Laboratory data

B (trigonal, 298 K) by measurement -> elastic constant C14 15.1 GPa
SiO2 (quartz, average of three determinations, natural quartz, constant field, IRE 1945 axes) by measurement -> elastic constant C14 18.09 GPa
NaFe3B3Al6Si6O27(OH)3F (schorl) by measurement -> elastic constant C14 -8 GPa
CaCO3 (R-3c, calcite, 423 K) by measurement -> elastic constant C14 -19.91 GPa
Al2O3 (R-3c, corundum, positive sign chosen by convention) by measurement -> elastic constant C14 22 GPa
Bi (295 K) by measurement -> elastic constant C14 7.17 GPa
SiO2 (quartz, trigonal) by measurement -> elastic constant C14 -17.9 GPa
LiTaO3 (constant field, 298 K) by measurement -> elastic constant C14 -11 GPa
Al2O3 (trigonal) by measurement -> elastic constant C14 23 GPa
SiO2 (quartz) by measurement -> elastic constant C14 17.9 GPa
LiTaO3 (trigonal) by measurement -> elastic constant C14 -10.4 GPa
As (trigonal, 298 K) by measurement -> elastic constant C14 -3.7 GPa
LiNbO3 by measurement -> elastic constant C14 9 GPa
SiO2 (α-quartz, sign depends on axis convention, 298 K) by measurement -> elastic constant C14 -17.91 GPa
La3Ga5SiO14 (langasite) by measurement -> elastic constant C14 15 GPa
SiO2 (alpha quartz, opposite axis sign convention, c14 taken positive) by measurement -> elastic constant C14 18.25 GPa
SiO2 (α-quartz, cultured quartz, constant electric field, 296 K) by measurement -> elastic constant C14 -18.061 GPa
Bi (293 K) by measurement -> elastic constant C14 7.2 GPa
NaFe3B3Al6Si6O27(OH)3F (schorl (tourmaline)) by measurement -> elastic constant C14 -8 GPa
LiNbO3 (trigonal, 3m) by measurement -> elastic constant C14 9 GPa
SiO2 (quartz, 298 K) by measurement -> elastic constant C14 -17.9 GPa
SiO2 (quartz) by measurement -> elastic constant C14 16.9 GPa
La3Ga5SiO14 (langasite) by measurement -> elastic constant C14 -14.12 GPa
Cr2O3 (R-3c, eskolaite, 298 K) by measurement -> elastic constant C14 -19 GPa
SiO2 (quartz, right-handed quartz, 298 K) by measurement -> elastic constant C14 17.91 GPa
SiO2 (α-quartz, adiabatic, constant electric field, left-handed quartz, 298 K) by measurement -> elastic constant C14 -18.04 GPa
LiTaO3 (constant electric field, 298 K) by measurement -> elastic constant C14 -10.4 GPa
SiO2 (α-quartz, constant electric field, 298 K) by measurement -> elastic constant C14 -17.9 GPa
Hg (rhombohedral, 83 K) by measurement -> elastic constant C14 5 GPa
V2O3 (trigonal, 293 K) by measurement -> elastic constant C14 15 GPa
SiO2 (α-quartz) by measurement -> elastic constant C14 17.3 GPa